When CaBa4Ta2TiO12 (ceramic, at 3.6 GHz) is measured, the static permittivity is 64. Researchers measured Ca0.4Li0.3Nd0.3TiO3 (ceramic, microwave frequency) and found that its static permittivity is 113. When Ge (cubic, at 1 MHz, 298 K) is measured, the static permittivity is 15.8. When Bi12TiO20 (sillenite, at 0.2 MHz, approximate) is measured, the static permittivity is 50. When ZnO (P63mc, wurtzite, 300 K) is measured, the static permittivity is 8.66. Researchers measured As2S3 (amorphous, 1 kHz to 1 MHz) and found that its static permittivity is 8.1. When Ba3ZnTa2O9 (ceramic, perovskite, microwave, 7 GHz) is measured, the static permittivity is 29. Researchers measured La3Ga5SiO14 (langasite type, along a, 298 K) and found that its static permittivity is 18.